Reported measurements

| composition | refractive index, measured |
|---|---|
| KAlSi3O8 (at 589 nm, microcline, middle principal value) | 1.518 |
| SiO2 (at 4200 nm, quartz, in the basal plane, 291 K) | 1.4569 |
| H2MnAl(PO4)2(OH)(H2O)6 (at 589 nm, sinkankasite, greatest principal value) | 1.544 |
| KGa(SO4)2(H2O)12 (at 486.1 nm, alum) | 1.4709 |
| Ge | 4.001 |
| Zn(ClO4)2(H2O)6 (at 589 nm, in the basal plane) | 1.508 |
| Mg3ClB7O13 (at 589 nm, boracite, single listed index) | 1.66 |
| Na3Ca(CO3)Si3Al3O12(H2O) (at 589 nm, cancrinite, along c) | 1.519 |
| KF (Fm-3m, at 589 nm, rock-salt) | 1.3629 |
| Cu2(OH)(AsO4) (at 589 nm, olivenite, greatest principal value) | 1.863 |
| LaB3O6 (at 589 nm, middle principal value) | 1.769 |
| GaAs (at 248 nm) | 2.273 |
| CaAl2Si4O12(H2O)6 (at 589 nm, chabazite, single value) | 1.48 |
| LiAl5O8 (at 589 nm, spinel, isotropic) | 1.735 |
| (Na3PO4(H2O)11)4NaNO3 (at 589 nm, in the basal plane) | 1.444 |
| RbI (at 248 nm) | 2.05 |
| ZrO2 (film, wavelength not stated; films oxygen deficient) | 2.05 |
| SnO2 (P42/mnm, cassiterite, green light, along c) | 2.1088 |
| CaU2Si6O19(H2O)5 (at 589 nm, haiweeite, middle principal value) | 1.575 |
| SiO2 (amorphous, at 226.503 nm, fused quartz, 291 K) | 1.5231 |
| NaCa3(UO2)(SO4)(CO3)3F(H2O)10 (Cmmm, at 589 nm, schroeckingerite, synthetic, greatest principal value) | 1.544 |
| Pt (at 441 nm, electrolytic) | 1.84 |
| ZrSiO4 (at 589 nm, zircon, high zircon, greatest principal value) | 1.984 |
| BaTiO3 (at 630 nm, in the basal plane, 298 K) | 2.42 |